Measured properties

When Ta2O5 (film, at 633 nm) is measured, the refractive index is 2.15.
Researchers measured LiClO3 (at 589 nm, cubic) and found that its refractive index is 1.64.
Researchers measured K2(UO2)2V2O8(H2O)3 (at 589 nm, carnotite, greatest principal value) and found that its refractive index is 1.959.
When CuCl (F-43m, at 1064 nm, zincblende) is measured, the refractive index is 1.923.
When NiSi2 (film, at 1549.8 nm, polycrystalline film) is measured, the refractive index is 2.507.
When CdS (P63mc, at 589 nm, greenockite, natural mineral, along c) is measured, the refractive index is 2.529.
When MnSO4(H2O)1 (at 589 nm, szmikite, least principal value) is measured, the refractive index is 1.562.
Researchers measured MgCO3(H2O)3 (at 589 nm, nesquehonite, anisotropic crystal) and found that its refractive index is 1.501.
When PbWO4 (I41/a, at 589 nm, scheelite (beta, stolzite), in the basal plane) is measured, the refractive index is 2.27.
Researchers measured KNbO3 (at 532.1 nm, along a) and found that its refractive index is 2.3224.
When Na5Al3F14 (at 589 nm, middle principal value) is measured, the refractive index is 1.3486.
When NH4H2PO4 (at 546 nm, tetragonal, in the basal plane) is measured, the refractive index is 1.5266.